TbNi3Al16 (orthorhombic) by measurement -> unit cell a = 4.035 Å, b = 15.91 Å, c = 27.08 Å
Pd3P (cementite type (D0_11), P-rich phase limit) by measurement -> unit cell a = 5.98 Å, b = 7.44 Å, c = 5.164 Å
TlBa2CuO5 (Tl-1201, nominal formula, not superconducting above 4.2 K) by measurement -> unit cell a = 3.869 Å, c = 9.694 Å
MoNbTaVW (Im-3m, bcc) by measurement -> unit cell a = 3.183 Å
ZrV2 (Fd-3m, MgCu2 type (C15)) by measurement -> unit cell a = 7.448 Å
Nb2C (α, orthorhombic) by measurement -> unit cell c = 3.08 Å
Nb3SiTe6 (orthorhombic) by measurement -> unit cell a = 6.353 Å, b = 13.938 Å, c = 11.507 Å
GdBO3 (vaterite-type, rhombohedral supercell, hexagonal axes) by measurement -> unit cell a = 6.636 Å
CoTh(NO3)6(H2O)8 by measurement -> unit cell a = 9.08 Å, b = 8.78 Å, c = 13.62 Å
NaAlSiO4 (calcium ferrite type, quenched from high pressure, Exp. 1, 298 K) by measurement -> unit cell a = 10.137 Å, b = 8.643 Å, c = 2.749 Å
Br0.4Co4Sb12 (Im-3, skutterudite) by measurement -> unit cell a = 9.045 Å
CsCB11H12 (R3, powder, γ, 303 K) by measurement -> unit cell a = 20.953 Å, c = 13.24 Å
YPO4 (I41/amd, ZrSiO4 type) by measurement -> unit cell a = 6.86 Å
Al2TiO5 (orthorhombic) by measurement -> unit cell a = 9.4 Å
Ba44Cu45O87Cl4 (Im-3m) by measurement -> unit cell a = 18.27 Å
WO3 (monoclinic (low temperature), polymorph stable below 233 K) by measurement -> unit cell a = 5.27 Å, b = 5.16 Å, c = 7.67 Å
TiNiSi (Co2Si type) by measurement -> unit cell a = 6.148 Å, b = 3.67 Å, c = 7.017 Å
Sr(Ni0.33Ta0.67)O3 (hexagonal ordered perovskite, Ba(Sr0.33Ta0.67)O3 structure) by measurement -> unit cell a = 5.607 Å, c = 6.923 Å
K8In8Ge5As17 (monoclinic) by measurement -> unit cell a = 18.396 Å, b = 19.087 Å
Cs2KLuCl6 (Fm-3m, elpasolite (cubic K2NaAlF6 type)) by measurement -> unit cell a = 11.027 Å
Nd3Co13B2 (P6/mmm, 298 K) by measurement -> unit cell c = 10.784 Å
Co2.061Cr0.939O4 (Fd-3m, spinel) by measurement -> unit cell a = 8.196 Å
Mg3As2 (Ia-3, D5_3 (bixbyite type)) by measurement -> unit cell a = 12.35 Å
CdO (Fm-3m, sodium chloride structure, 298 K) by measurement -> unit cell a = 4.69 Å
Sm0.9Ca0.1Ba2Cu3O6.8 (powder, 293 K) by measurement -> unit cell a = 3.858 Å, b = 3.908 Å, c = 11.74 Å
CoGa (Pm-3m, CsCl (B2) type) by measurement -> unit cell a = 2.87 Å
CsNa2 (P63/mmc, MgZn2 type (C14)) by measurement -> unit cell a = 7.861 Å, c = 13.062 Å
Zn(OH)2 (P-3m1, CdI2 type (C6)) by measurement -> unit cell a = 3.19 Å, c = 4.66 Å
LiFeSO4F (triclinic) by measurement -> unit cell a = 5.175 Å, b = 5.492 Å, c = 7.221 Å
Cu3AsS4 (enargite) by measurement -> unit cell a = 6.47 Å, b = 7.44 Å, c = 6.19 Å
Ta2C (P-3m1, hcp) by measurement -> unit cell a = 3.105 Å, c = 4.944 Å
BN (P63/mmc, hexagonal, graphite-like) by measurement -> unit cell a = 2.504 Å, c = 6.674 Å